Measured properties

| formula | shear modulus [GPa], experimental |
|---|---|
| Gd3Ga5O12 (garnet, Hill average of single-crystal constants, adiabatic, 293 K) | 88 |
| ZnTe | 24 |
| Al2O3 | 148 |
| Cu (polycrystal, annealed, approximate value, 298 K) | 42 |
| Ho | 26 |
| (BiS)1.2(TiS2)2 (polycrystal, textured, intralayer shear, from faster transverse mode, in the basal plane) | 13 |
| Cd | 25 |
| AlN (ceramic, hot pressed, 1% porosity) | 127 |